Reported measurements

composition, source, unit cell
KGaGe1.37Sn0.63Se6 (monoclinic), measured, "a = 7.339 Å, b = 24.064 Å, c = 7.23 Å"
"AgCd (ζ, hP2)", measured, a = 2.99 Å
"ZnS (F-43m, zinc blende)", measured, a = 5.43 Å
SiO2 (silicalite), measured, "a = 20.07 Å, b = 19.92 Å, c = 13.42 Å"
Ba0.835Mg0.67Al10.33O17 (β''-alumina), measured, "a = 5.619 Å, c = 34.084 Å"
"Pb3Sb2S6 (falkmanite, monoclinic)", measured, c = 8.12 Å
Ni(NO3)2(H2O)4 (β), measured, "a = 7.484 Å, b = 10.277 Å, c = 5.476 Å"
"Au (cubic, 300 K)", measured, a = 4.079 Å
Ag3P11 (monoclinic), measured, "a = 12.999 Å, b = 7.555 Å, c = 6.612 Å"
"Er2Co13Fe4 (P63/mmc, Th2Ni17 type)", measured, "a = 8.325 Å, c = 8.179 Å"
"CsI (Pm-3m, CsCl type)", measured, a = 4.558 Å
"Ba(N3)2 (monoclinic, 298 K)", measured, "a = 9.59 Å, b = 4.39 Å, c = 5.42 Å"
"Zn0.91Li0.09O (P63mc, ceramic, wurtzite, nominal Li content 0.1, refined 0.09, 293 K)", measured, "a = 3.249 Å, c = 5.205 Å"
"YCaF(CO3)2 (powder, doverite, pseudo-cell, natural impure sample, Y partly replaced by rare earths)", measured, "a = 4.07 Å, b = 7.06 Å, c = 9.12 Å"
"Pt3Te4 (Pt3Te4 type, monoclinic)", measured, "a = 6.906 Å, b = 3.991 Å, c = 12.019 Å"
K2InCl5(H2O), measured, "a = 13.905 Å, b = 9.952 Å, c = 7.185 Å"
Tb2O3 (monoclinic B-type), measured, c = 8.76 Å
"V6O13 (monoclinic P21/a, low-temperature phase, below 151 K)", measured, "a = 11.963 Å, b = 3.707 Å, c = 10.064 Å"
Bi2Te4O11 (chekhovicite), measured, "a = 19 Å, b = 7.982 Å, c = 6.938 Å"
Pt5AlP (tetragonal), measured, "a = 3.896 Å, c = 6.818 Å"
"Sb (trigonal, hexagonal axes)", measured, "a = 4.299 Å, c = 11.25 Å"
"MoGe2 (I4/mmm, β)", measured, "a = 3.313 Å, c = 8.195 Å"
ZrCl3 (β-TiCl3 type), measured, a = 6.36 Å
Ce4O4S3 (precipitate in Ti alloy), measured, "a = 6.851 Å, b = 14.529 Å, c = 3.958 Å"